Reported measurements

## Ge (deep acceptor, for Fe)
Experimental results
defect level above the valence band: 0.35 eV